Experimental results

As measured, CuInS2 (bulk) is found to have a band gap of 1.53 eV.